compound & method & pressure derivative of the bulk modulus \\
\hline
MgO (isothermal, 298 K) & experiment & 4.35 \\
K (isothermal, 298 K) & experiment & 3.94 \\
Ir (Fm-3m, powder, fcc, P-V-T equation of state fit, 298 K) & experiment & 6 \\
W7Re13B (Fddd, orthorhombic Fddd, quenched high-temperature modification, 298 K) & experiment & 7.3 \\
He (solid) & experiment & 9.215 \\
Al2O3 (R-3c, corundum) & experiment & 3.9 \\
CrH (298 K) & experiment & 11 \\
GaSb & experiment & 4.5 \\
NaI & experiment & 5.48 \\
SrWO4 & experiment & 5.4 \\
NaCl & experiment & 5.5 \\
Mg2SiO4 (Fd-3m, ringwoodite) & experiment & 4.2 \\
Fe (hcp, high-pressure phase, zero-pressure value from equation-of-state fit, 298 K) & experiment & 5 \\
NaAlSi2O6 (jadeite) & experiment & 3.4 \\
BeO & experiment & 5.5 \\
SiO2 (P42/mnm, stishovite, isothermal) & experiment & 5.1 \\